{"formula": "Bi2Te3 (1.6e+19 carriers per cm³, p-type, doped by off-stoichiometry, in the basal plane, Hall, 77 K)", "source": "measured", "hole mobility [cm²/(V s)]": 2700}
{"formula": "Ge (intrinsic, nominal value, 298 K)", "source": "measured", "hole mobility [cm²/(V s)]": 1900}
{"formula": "CoSi2 (film, 3.5e+22 carriers per cm³, Hall, 298 K)", "source": "measured", "hole mobility [cm²/(V s)]": 12}
{"formula": "ZnGeAs2 (4e+18 carriers per cm³, p-type)", "source": "measured", "hole mobility [cm²/(V s)]": 23}
{"formula": "SiC (P63mc, 4.4e+14 carriers per cm³, 6H, p-type, boron-doped, before irradiation, 298 K)", "source": "measured", "hole mobility [cm²/(V s)]": 44}
{"formula": "SiC (P63mc, 1e+16 carriers per cm³, 4H, carriers is doping density)", "source": "measured", "hole mobility [cm²/(V s)]": 115}
{"formula": "CuInSe2 (film, 1e+18 carriers per cm³, p-type, sputtered, Cu:In:Se = 24.4:26.6:49)", "source": "measured", "hole mobility [cm²/(V s)]": 6.1}
{"formula": "SiC (P63mc, 6H, varies with doping density, 300 K)", "source": "measured", "hole mobility [cm²/(V s)]": 90}
{"formula": "Ge (high-purity, undoped)", "source": "measured", "hole mobility [cm²/(V s)]": 1900}
{"formula": "GaSb", "source": "measured", "hole mobility [cm²/(V s)]": 750}
{"formula": "GaAs (F-43m, zincblende, acceptor density about 1e17 cm-3, 300 K)", "source": "measured", "hole mobility [cm²/(V s)]": 320}
{"formula": "TlS", "source": "measured", "hole mobility [cm²/(V s)]": 20}
{"formula": "ZnO (film, 9e+16 carriers per cm³, p-type, N-doped)", "source": "measured", "hole mobility [cm²/(V s)]": 2}
{"formula": "Si (Fd-3m, diamond, lattice mobility, 300 K)", "source": "measured", "hole mobility [cm²/(V s)]": 471}
{"formula": "CdTe (298 K)", "source": "measured", "hole mobility [cm²/(V s)]": 110}
{"formula": "C (Fd-3m, diamond, type I, 300 K)", "source": "measured", "hole mobility [cm²/(V s)]": 1500}
{"formula": "LaCuOSe (nondoped, approximate value)", "source": "measured", "hole mobility [cm²/(V s)]": 8}
{"formula": "C (Fd-3m, film, diamond, lightly B-doped, reduced nitrogen in feed gas, 298 K)", "source": "measured", "hole mobility [cm²/(V s)]": 900}
{"formula": "Bi2Te3 (listed as (light) hole mobility, 298 K)", "source": "measured", "hole mobility [cm²/(V s)]": 515}
{"formula": "Si (lightly doped, lattice mobility, drift, 300 K)", "source": "measured", "hole mobility [cm²/(V s)]": 475}
{"formula": "La0.98Sr0.02CrO3 (perovskite, 1273 K)", "source": "measured", "hole mobility [cm²/(V s)]": 0.0046}
{"formula": "C (Fd-3m, diamond, natural type IIa)", "source": "measured", "hole mobility [cm²/(V s)]": 2100}
{"formula": "Si (film, 9.5e+15 carriers per cm³, LPE from In melt at 920 C, no added dopant)", "source": "measured", "hole mobility [cm²/(V s)]": 259.7}
{"formula": "ZnO (film, 4.4e+17 carriers per cm³, p-type, N-doped)", "source": "measured", "hole mobility [cm²/(V s)]": 0.18}